Task: give the experimental result for Ga0.98In0.02As (film).
Answer: band gap 1.39 eV

Task: give the experimental result for SiC (α hexagonal, indirect, 4 K).
Answer: band gap 3.0 eV

Q: What band gap has been measured for HfO2?
A: 5.8 eV.

Task: give the experimental result for BP (indirect).
Answer: band gap 2.1 eV

Q: What band gap has been measured for ZnS (direct, 19 K)?
A: 3.78 eV.

Q: What band gap has been measured for InAs0.33P0.67 (Zn-doped, 1e19 per cm3, 300 K)?
A: 1.04 eV.

Q: What band gap has been measured for SiC (6H)?
A: 3.05 eV.

Task: give the experimental result for EuO (Fm-3m, 4f-5d transition, absorption edge).
Answer: band gap 1.12 eV